How wide is the band gap in ZnEuGeS4? It's 2.26 eV.

UNi2Ge2 is a metallic conductor, and has no band gap.